Values from experiment

composition, source, heat capacity [J/(mol K)]
"S (α, rhombic)", measured, 23.5
Na2SiO3 (293 K), measured, 120.61
"Be (P63/mmc, hcp, 293 K)", measured, 15.5
PtTe2 (301 K), measured, 75.51
NaCl (300 K), measured, 48.6
Ni (273 to 373 K), measured, 26.82
"Zr3Al3C5 (ceramic, 298 K)", measured, 193
Sb (298 K), measured, 24.8